Measured properties

By experiment, one obtains for LiAlSi2O6 (at 1 MHz) a static permittivity of 6.4. Measurements on GaN (wurtzite) yield a static permittivity of 10.